Be (film, quench-condensed, extremely disordered film, approximate value) was studied experimentally, and its superconducting temperature equals 9.3 K.
As measured, Nb3Al (Pm-3n, A-15) is found to have a superconducting temperature of 18.9 K.
LaO0.95F0.05FeAs was studied experimentally, and its superconducting temperature equals 24 K.
Cr0.6Ir0.4 (hexagonal close-packed) was studied experimentally, and its superconducting temperature equals 0.4 K.
Cs0.3MoS2 was studied experimentally, and its superconducting temperature equals 6.8 K.
(Mo0.8Ru0.2)80P20 (amorphous, liquid quenched) was studied experimentally, and its superconducting temperature equals 7.31 K.
C8K was studied experimentally, and its superconducting temperature equals 0.13 K.
V3Ga (Pm-3n, A15) was studied experimentally, and its superconducting temperature equals 13.9 K.
As measured, Bi2Sr2CaCu2O8 (film, Bi-2212, ultrathin film, 6 half-unit-cells thick, on Bi-2201 buffer) is found to have a superconducting temperature of 69 K.
Bi0.26Tl0.74 (cubic, disordered) was studied experimentally, and its superconducting temperature equals 4.4 K.
NbN (Fm-3m, film, NaCl type, thin film) was studied experimentally, and its superconducting temperature equals 17.3 K.
As measured, La2Rh3Si5 (Ibam, U2Co3Si5 type) is found to have a superconducting temperature of 4.45 K.
HgBa2Ca5Cu6O14 (polycrystal, Hg-1256, Hg-deficient, sample not single-phase) was studied experimentally, and its superconducting temperature equals 105 K.
As measured, La1.895Sr0.105CuO4 is found to have a superconducting temperature of 30 K.
Tl2Ba2CaCu2O8 (film, Tl-2212, MOCVD precursor annealed in Tl2O vapor) was studied experimentally, and its superconducting temperature equals 105 K.
As measured, Nd1.85Ce0.15CuO4 (T' tetragonal, approximate) is found to have a superconducting temperature of 24 K.